Laboratory data

formula & method & unit cell \\
\hline
GaF3(H2O)3 & experiment & a = 9.36 Å, c = 9.4 Å \\